Values from experiment

| compound | density [g/cm³], experimental |
|---|---|
| Rh5Si3 (Pbam, Rh5Ge3 type) | 9.47 |
| SiO2 (Cc, tridymite) | 2.3 |
| Li3PO4(H2O)0.5 | 2.41 |
| YbMn2O5 (Pbam) | 6.94 |
| PtIn2 (damiaoite) | 10.94 |
| LiVO3 (monoclinic) | 3.0005 |
| HgPb2 (I4/mmm, leadamalgam, calculated from X-ray cell) | 11.96 |
| Rh (Fm-3m, fcc, 293 K) | 12.44 |
| Zr3N4 (cubic) | 7.15 |
| Ni6Fe2(CO3)(OH)16(H2O)4 (reevesite, from X-ray cell) | 2.89 |
| VH2 | 4.51 |
| WO2I2 (monoclinic, 298 K) | 6.39 |